Measured properties

formula	unit cell (experimental)
NH4NO3 (G0_10 orthorhombic, stable 32.1 to 84.2 C)	b = 7.66 Å, c = 5.88 Å
ZrB12 (face-centered cubic)	a = 7.41 Å